Laboratory data

Al2O3 (γ (defect spinel)) by measurement -> mean surface energy 1.7 J/m²
Ag (polycrystal, fcc) by measurement -> mean surface energy 1.543 J/m²
SiO2 (silica) by measurement -> mean surface energy 0.462 J/m²
Tl (525 to 559 K) by measurement -> mean surface energy 0.562 J/m²
NaCl (powder, filed or crushed powder, probably high from defects) by measurement -> mean surface energy 0.276 J/m²
W (bcc, value for 0 K, 0 K) by measurement -> mean surface energy 3.07 J/m²
ZrO2 (monoclinic, surface enthalpy, anhydrous surface, averaged over facets) by measurement -> mean surface energy 3.4 J/m²
Fe (δ, near the melting point) by measurement -> mean surface energy 2.08 J/m²
HfC (1723 K) by measurement -> mean surface energy 2.13 J/m²
SiO2 (surface free energy in vacuo) by measurement -> mean surface energy 0.287 J/m²
Al (crystal-vapor) by measurement -> mean surface energy 0.98 J/m²
H2O (hexagonal ice) by measurement -> mean surface energy 0.1 J/m²
NbC (1423 K) by measurement -> mean surface energy 2.44 J/m²
W (2000 K) by measurement -> mean surface energy 2.9 J/m²
Al2O3 (in inert atmosphere, average over orientations, 2123 K) by measurement -> mean surface energy 0.905 J/m²
W (crystal-vapour) by measurement -> mean surface energy 2.9 J/m²